{"formula": "BiI3 (hexagonal, 298 K)", "source": "measured", "density [g/cm³]": 5.78}
{"formula": "PbHfS3 (orthorhombic)", "source": "measured", "density [g/cm³]": 6.84}
{"formula": "Ca4Al6(SO4)O12 (I4132, ye'elimite, measured specific gravity)", "source": "measured", "density [g/cm³]": 2.61}
{"formula": "CaFeSiO4 (kirschsteinite)", "source": "measured", "density [g/cm³]": 3.43}
{"formula": "CaTiO3 (perovskite, synthetic)", "source": "measured", "density [g/cm³]": 4.05}
{"formula": "LiAlSi4O10 (petalite, monoclinic, 293 K)", "source": "measured", "density [g/cm³]": 2.42}
{"formula": "PbF2 (Fm-3m, β, fluorite)", "source": "measured", "density [g/cm³]": 7.77}
{"formula": "Nd(CO3)(OH) (P-62c, hydroxylbastnäsite)", "source": "measured", "density [g/cm³]": 4.89}
{"formula": "Cu (fcc, 293 K)", "source": "measured", "density [g/cm³]": 8.96}
{"formula": "As (grey)", "source": "measured", "density [g/cm³]": 5.7}
{"formula": "MnO2 (P42/mnm, β, polianite, well-formed crystals)", "source": "measured", "density [g/cm³]": 5.2}
{"formula": "MnAs (hexagonal)", "source": "measured", "density [g/cm³]": 6.18}
{"formula": "SrZnGeS4 (orthorhombic)", "source": "measured", "density [g/cm³]": 3.612}
{"formula": "TiN (Fm-3m, cubic)", "source": "measured", "density [g/cm³]": 5.39}
{"formula": "MgAl2O4 (Fd-3m, spinel, red Verneuil-grown synthetic gem, near-stoichiometric)", "source": "measured", "density [g/cm³]": 3.599}
{"formula": "Hg3Se2Br2", "source": "measured", "density [g/cm³]": 7.598}
{"formula": "KAlSi3O8 (microcline)", "source": "measured", "density [g/cm³]": 2.58}
{"formula": "NH4NO3 (solid, from specific gravity, 293 K)", "source": "measured", "density [g/cm³]": 1.7}
{"formula": "P4S5", "source": "measured", "density [g/cm³]": 2.15}
{"formula": "Fe2O3 (ignited in O2, slightly iron-deficient)", "source": "measured", "density [g/cm³]": 5.179}
{"formula": "Fe3O4 (Fd-3m, magnetite, natural crystal)", "source": "measured", "density [g/cm³]": 5.194}
{"formula": "Co3O4 (specific gravity)", "source": "measured", "density [g/cm³]": 6.07}
{"formula": "SnO2 (P42/mnm, cassiterite, from specific gravity)", "source": "measured", "density [g/cm³]": 6.99}
{"formula": "NaCl (Fm-3m, halite, specific gravity of mineral)", "source": "measured", "density [g/cm³]": 2.2}
{"formula": "YbF2 (293 K)", "source": "measured", "density [g/cm³]": 7.985}
{"formula": "SiC (ceramic, sintered, 773 K)", "source": "measured", "density [g/cm³]": 3.14}
{"formula": "CaLu2S4 (Pnma, Yb3S4 type)", "source": "measured", "density [g/cm³]": 5.41}
{"formula": "ZrO2 (P21/c, powder, baddeleyite)", "source": "measured", "density [g/cm³]": 5.69}
{"formula": "YSF (P63/mmc, hexagonal β, directly measured, not X-ray, 293 K)", "source": "measured", "density [g/cm³]": 3.93}
{"formula": "Mg6Cr2(CO3)(OH)16(H2O)4 (stichtite, natural mineral, Quebec)", "source": "measured", "density [g/cm³]": 2.16}
{"formula": "Fe3O4 (magnetite, average for natural mineral samples)", "source": "measured", "density [g/cm³]": 5.12}
{"formula": "Si (film, polysilicon)", "source": "measured", "density [g/cm³]": 2.32}